{"formula": "SiC (P63mc, 4H, donor, for Cr)", "source": "experimental", "defect level below the conduction band [eV]": 0.15}